Laboratory data

Q: What Young's modulus has been measured for NiAl (Pm-3m, B2, 298 K)?
A: 184 GPa.

Q: What Young's modulus has been measured for Ni3Al (γ', polycrystalline average)?
A: 201 GPa.

Task: give the experimental result for Ta0.2W0.8 (polycrystal, powder metallurgy, read from smoothed curve).
Answer: Young's modulus 321 GPa

Task: give the experimental result for Mg84Sr1Ni15 (amorphous, melt-spun metallic glass).
Answer: Young's modulus 40 GPa

Task: give the experimental result for Mn0.466Cu0.534 (polycrystal, composition converted from 43Mn-57Cu wt%).
Answer: Young's modulus 112 GPa

Task: give the experimental result for C (graphite, whisker, along its axis, density 1.66 g/cm3).
Answer: Young's modulus 703 GPa

Q: What Young's modulus has been measured for Si ((111) face)?
A: 205.8 GPa.

Task: give the experimental result for ZrO2 (ceramic, typical engineering ceramic).
Answer: Young's modulus 210 GPa

Q: What Young's modulus has been measured for Fe (Im-3m, bcc, along [111], 298 K)?
A: 283 GPa.

Q: What Young's modulus has been measured for Al2O3 (ceramic, density 3.900 g/cm3)?
A: 365 GPa.

Task: give the experimental result for Gd3Ga5O12 (undoped).
Answer: Young's modulus 225 GPa

Task: give the experimental result for Ti0.66Nb0.34 (polycrystal, water-quenched after 24 h at 900 C, 298 K).
Answer: Young's modulus 75 GPa

Task: give the experimental result for Fe80P16C3B1 (amorphous).
Answer: Young's modulus 135 GPa

Q: What Young's modulus has been measured for Ti0.99O0.01 (α, O in solid solution, 298 K)?
A: 115.23 GPa.

Q: What Young's modulus has been measured for Cu0.903Zn0.097 (polycrystal)?
A: 117 GPa.

Q: What Young's modulus has been measured for B4C (ceramic)?
A: 427 GPa.